{"formula": "TlZrF5 (average Zr-F, eight-coordinate Zr, for Zr-F)", "source": "experimental", "bond length [Å]": 2.112}
{"formula": "Bi7In3Pb4S18 (P21/m, shortest of several Pb-S distances, for Pb-S)", "source": "experimental", "bond length [Å]": 2.811}
{"formula": "Sr2Fe0.9V0.1MoO6 (I4/m, powder, double perovskite, Mo-O(1), 2 bonds per octahedron, for Mo-O, 300 K)", "source": "experimental", "bond length [Å]": 1.967}
{"formula": "ErBa2Cu3O6.99 (Pmmm, orthorhombic, Er-O(2), for Er-O)", "source": "experimental", "bond length [Å]": 2.373}
{"formula": "Al2SiO4F2 (Pnma, topaz, F partly replaced by OH, for Al-F)", "source": "experimental", "bond length [Å]": 1.802}
{"formula": "CdTe (for Cd-Te)", "source": "experimental", "bond length [Å]": 2.805}
{"formula": "Li7PN4 (P-43n, powder, other of two P sites, for P-N)", "source": "experimental", "bond length [Å]": 1.73}
{"formula": "CaSi2 (I41/amd, α-ThSi2 type, high-pressure high-temperature synthesised form, for Si-Si)", "source": "experimental", "bond length [Å]": 2.34}
{"formula": "Tb (P63/mmc, hcp, for Tb-Tb, 298 K)", "source": "experimental", "bond length [Å]": 3.52}
{"formula": "KCl (Fm-3m, rock-salt, extrapolated to static lattice, for K-Cl)", "source": "experimental", "bond length [Å]": 3.11}
{"formula": "YBa2Cu4O8 (Cmmm, Y-124, Y-O3 bond, four equal, for Y-O)", "source": "experimental", "bond length [Å]": 2.396}
{"formula": "BaGa2Si2O8 (C2/c, feldspar (celsian-like), mean, possible Ga/Si disorder, for Si-O)", "source": "experimental", "bond length [Å]": 1.634}
{"formula": "TlAlF4 (P4/mmm, for Tl-F)", "source": "experimental", "bond length [Å]": 2.88}
{"formula": "CePd3S4 (Pm-3n, powder, NaPt3O4 type, for Ce-S)", "source": "experimental", "bond length [Å]": 2.9068}
{"formula": "Na2Ru(NO)(OH)(NO2)4 (N of NO2 group, for Ru-N)", "source": "experimental", "bond length [Å]": 2.079}
{"formula": "Li3Fe(MoO4)3 (Pnma, shortest Li(2)-O, trigonal prismatic Li site, for Li-O)", "source": "experimental", "bond length [Å]": 2.14}
{"formula": "LiK2P3O9(H2O) (mean over LiO4 tetrahedron, for Li-O)", "source": "experimental", "bond length [Å]": 1.95}
{"formula": "AgI (F-43m, zinc blende, for Ag-I)", "source": "experimental", "bond length [Å]": 2.809}
{"formula": "Cd3N2 (Ia-3, Tl2O3 type, for Cd-N)", "source": "experimental", "bond length [Å]": 2.3}
{"formula": "Ca2SrSc6O12 (P63/m, for Sr-O)", "source": "experimental", "bond length [Å]": 2.73}
{"formula": "Pb (cF4, for Pb-Pb, 298 K)", "source": "experimental", "bond length [Å]": 3.5}
{"formula": "Mg(PO2Cl2)2(POCl3)2 (P-1, Mg-O(1), O of POCl3 group, for Mg-O)", "source": "experimental", "bond length [Å]": 2.146}
{"formula": "(NH4)5Mo2Cl9(H2O) (metal-metal bond in binuclear ion, for Mo-Mo)", "source": "experimental", "bond length [Å]": 2.15}
{"formula": "Na0.76K0.04Ba0.2Nb0.72Sb0.08Ti0.2O3 (ceramic, cubic, for Nb-O)", "source": "experimental", "bond length [Å]": 1.9721}
{"formula": "S(CN)2 (for C-S)", "source": "experimental", "bond length [Å]": 1.74}
{"formula": "Sb2.5C60 (P-3, shortest Sb-C contact, for Sb-C)", "source": "experimental", "bond length [Å]": 2.65}
{"formula": "FeSb (NiAs type, for Fe-Sb)", "source": "experimental", "bond length [Å]": 2.67}
{"formula": "CsUF6 (mean, 12-coordinated Cs, for Cs-F)", "source": "experimental", "bond length [Å]": 3.12}
{"formula": "CsNb4Br11 (average of peripheral cluster bonds, for Nb-Nb)", "source": "experimental", "bond length [Å]": 3.05}
{"formula": "CsErTa6Cl18 (within Ta6 cluster, for Ta-Ta)", "source": "experimental", "bond length [Å]": 2.874}
{"formula": "InN (P63mc, wurtzite, for In-N)", "source": "experimental", "bond length [Å]": 2.14}
{"formula": "Pr117Co57Sn112 (Fm-3m, powder, for Co-Co)", "source": "experimental", "bond length [Å]": 2.382}